Experiments find that MnV2O4 (Fd-3m, spinel) has a unit cell of a = 8.519 Å. Experiment gives BaMnF4 (orthorhombic) a unit cell of a = 4.221 Å. Experiment gives RbB5O8 (β) a unit cell of a = 7.5 Å, b = 11.84 Å, c = 14.8 Å. Experiment gives FeOOH (α, goethite) a unit cell of a = 9.956 Å, b = 3.022 Å, c = 4.608 Å. Experiment gives TiCu3 (β, oP8) a unit cell of a = 5.162 Å, b = 4.347 Å, c = 4.531 Å. Experiment gives Rb0.4Zn0.4V1.6F6 (hexagonal tungsten bronze, orthorhombic deformation) a unit cell of a = 7.42 Å, b = 12.817 Å, c = 7.564 Å. Experiment gives CrSi2 (P6222, C40 type, 298 K) a unit cell of c = 6.363 Å. Experiment gives BaMoO4 (powder, tetragonal, ball-milled 30 min at 850 rpm, 27 nm crystallites) a unit cell of a = 5.581 Å, c = 12.819 Å.